In the laboratory, Ni (298 K) shows a transverse speed of sound of 3000 m/s. According to lab measurements, K0.8Na0.2NbO3 (orthorhombic, [001]c-poled multidomain, c66E mode, along [100]) has a transverse speed of sound of 4370 m/s. In the laboratory, Ru (P63/mmc, hcp) shows a transverse speed of sound of 3740 m/s. In the laboratory, Zn4Si2O7(OH)2(H2O) (hemimorphite, single observed shear mode, near a-b plane; along = direction cosines, along [-0.533,0.846,0.005], 298 K) shows a transverse speed of sound of 2467 m/s. According to lab measurements, Pb0.99Mn0.01Te has a transverse speed of sound of 1565 m/s. According to lab measurements, K0.8Na0.2NbO3 (orthorhombic, poled along [001]C, multidomain, polarised parallel to poling, gives c44D, along [100], 298 K) has a transverse speed of sound of 4470 m/s. According to lab measurements, Fe (Im-3m, α) has a transverse speed of sound of 3220 m/s. According to lab measurements, Cu (polycrystal, unstressed, polarized parallel to later stress axis) has a transverse speed of sound of 2243 m/s.